The gap is 4.75 eV for Zn0.5Mg0.5Ga2O4 and 0 eV for AgMg.